By experiment, one obtains for Cu2ZnSiS4 (orthorhombic) a unit cell of c = 6.137 Å.